- SiC (ceramic, β, sintered with B and C additives, about 98% dense, 298 K): thermal conductivity (measured) 71 W/(m K)
- Rh (473 K): thermal conductivity (measured) 141 W/(m K)
- Al2O3 (1273 K): thermal conductivity (measured) 4 W/(m K)
- Au (electronic part, 293 K): thermal conductivity (measured) 315 W/(m K)
- GdVO4 (I41/amd, zircon, lightly Nd-doped laser crystal, along c, 300 K): thermal conductivity (measured) 12.3 W/(m K)
- LaMgAl11O19 (ceramic): thermal conductivity (measured) 2.6 W/(m K)
- SiO2 (amorphous, film, 320 nm thick oxide on Si): thermal conductivity (measured) 1.4 W/(m K)
- SiO2 (amorphous, 773 K): thermal conductivity (measured) 1.8 W/(m K)
- Al2O3 (R-3c, sapphire, along c, 298 K): thermal conductivity (measured) 32.5 W/(m K)
- Co (α, hcp, 300 K): thermal conductivity (measured) 95 W/(m K)
- BeO (77 K): thermal conductivity (measured) 270 W/(m K)
- Ti3GeC2 (312 MAX phase, 298 K): thermal conductivity (measured) 38 W/(m K)